Reported measurements

[measured] AsI3 (R-3, rhombohedral): transition pressure = 1.6 GPa
[measured] CuInSe2 (I-42d, chalcopyrite, to disordered NaCl, 300 K): transition pressure = 6 GPa
[measured] CdAl2S4 (tetragonal, to disordered NaCl-type structure): transition pressure = 10.3 GPa
[measured] In2O3 (Ia-3, bixbyite, to corundum type R-3c, 1273 K): transition pressure = 6.5 GPa
[measured] H2O (ice I, to ice II, 198.15 K): transition pressure = 0.1759 GPa
[measured] NH4NO3 (I, to II, 459.8 K): transition pressure = 0.88 GPa
[measured] Eu (to Eu-IV, 300 K): transition pressure = 31.5 GPa
[measured] USiO4 (I41/amd, zircon, to scheelite type, irreversible, approximate value): transition pressure = 15 GPa
[measured] MgSiO3 (clinoenstatite, to majorite, 2423 K): transition pressure = 16.5 GPa
[measured] Sc (to Sc-V, 300 K): transition pressure = 240 GPa
[measured] FeSe (tetragonal, onset, to hexagonal NiAs-type): transition pressure = 9 GPa
[measured] SiC (F-43m, zinc-blende (B3), to rocksalt (B1), on compression, kinetically hindered, 1750 K): transition pressure = 62 GPa
[measured] NH4HSO4 (between modifications I and II, 393 K): transition pressure = 0.1775 GPa
[measured] ZrW2O8 (P213, α, to orthorhombic γ phase, 298 K): transition pressure = 0.19995 GPa
[measured] Xe (fcc, to complex hcp structure): transition pressure = 17 GPa
[measured] Gd (hP4 (La type), to cF4 (Cu type), 298 K): transition pressure = 26 GPa
[measured] KCl (Fm-3m, B1 (NaCl), to B2 (CsCl) structure, shock-induced, longitudinal stress): transition pressure = 2 GPa
[measured] Sc (between two unidentified high-pressure phases, 298 K): transition pressure = 140 GPa
[measured] SiO2 (β-quartz, to α-quartz, 899 K): transition pressure = 0.2 GPa
[measured] Nd (hP3-Nd type, to mC4-Ce type, 298 K): transition pressure = 75 GPa
[measured] Tl2O3 (Ia-3, bixbyite, to corundum type R-3c, above 720 K): transition pressure = 6.5 GPa
[measured] Lu (R-3m, hR9-Sm, to hP4-La type, 298 K): transition pressure = 45 GPa
[measured] NaBrO3 (373 K): transition pressure = 1.9809 GPa
[measured] PbVO3 (P4mm, tetragonal perovskite, to cubic perovskite, hydrostatic, 298 K): transition pressure = 2 GPa
[measured] NH4ClO4 (orthorhombic, to high-pressure Pnma phase, transition complete; new peaks from 0.9 GPa, 298 K): transition pressure = 3 GPa
[measured] Fe3O4 (Fd-3m, magnetite, inverse spinel, approximate onset, sluggish, to orthorhombic CaTi2O4-type structure): transition pressure = 21 GPa
[measured] Sn (γ (tI2, Pa type), to δ, bcc W type): transition pressure = 40 GPa
[measured] Mg0.91Fe0.09SiO3 (perovskite, to post-perovskite, onset of two-phase region, 2500 K): transition pressure = 111 GPa
[measured] Co2SiO4 (olivine, to spinel, 1170 K): transition pressure = 7 GPa
[measured] H2O (ice I, to ice III, at triple point with liquid, 251.165 K): transition pressure = 0.2099 GPa
[measured] Hf (P6/mmm, hP3, AlB2 type, to bcc cI2-W type, 298 K): transition pressure = 71 GPa
[measured] P (R-3m, A7 (P-II), to simple cubic (P-III)): transition pressure = 10 GPa